Measured properties

## Ga2Te3 (298 K)
Experimental results
density: 5.57 g/cm³